Values from experiment

Q: What melting point has been measured for CdSe?
A: 1250 °C.

Q: What melting point has been measured for Se (crystalline form)?
A: 217 °C.

Q: What melting point has been measured for Li3BN2 (β, monoclinic)?
A: 870 °C.

Task: give the experimental result for CaFe4O7 (incongruent, in air).
Answer: melting point 1230 °C